Measured properties

| compound | core-level binding energy [eV], experimental |
|---|---|
| Fe2O3 (film, α, 1s, lattice oxygen, nanorod film lightly doped with Sn and Zr, for O) | 529.9 |
| Si (2p, for Si) | 99.8 |
| Cu (3p, Al K-alpha source, for Cu) | 75.14 |
| Cu (Cu 2p, sputter-cleaned, for Cu) | 932.6 |
| Au (5s1/2, for Au) | 108 |
| InTe (3d5/2, for In) | 444.3 |
| TiP (2p3/2, for Ti) | 454.8 |
| Al2O3 (film, 2p, in mixed tribofilm, for Al) | 74.5 |
| K (2p3/2, for K) | 294 |
| PdO (3d5/2, for Pd) | 336.3 |
| Na2MoO4 (3d5/2, for Mo) | 232 |
| TiO2 (amorphous, film, O 1s, C 1s set at 285.0 eV, for O) | 530.1 |